Reported measurements

| compound | bond length [Å], lab-measured |
|---|---|
| YBa2Cu4O8 (Cmmm, Y-124, Cu1-O4 site pair, single bond, for Cu-O) | 1.876 |